LiIO3 (along [001]) | experimental | longitudinal speed of sound 4.13 km/s
Pb (quasi-isotropic, 298 K) | experimental | longitudinal speed of sound 2.216 km/s
CsBr (along [110], 293 K) | experimental | longitudinal speed of sound 2.47 km/s
MgSiO3 (perovskite, isotropic aggregate (VRH) from single-crystal moduli, 298 K) | experimental | longitudinal speed of sound 10.94 km/s
SiO2 (quartz, X-cut, thickness mode, along a) | experimental | longitudinal speed of sound 5.72 km/s
Mg2SiO4 (β-phase, isotropic average from elastic moduli, 298 K) | experimental | longitudinal speed of sound 9.69 km/s
Ca0.75Fe4Sb12 (Im-3, polycrystal, filled skutterudite, 99% dense, hand milled and hot pressed, 298 K) | experimental | longitudinal speed of sound 4.35 km/s
(Mn0.02Fe0.64Mg0.23Ca0.11)3Al2Si3O12 (Ia-3d, garnet, along [110]) | experimental | longitudinal speed of sound 8.45 km/s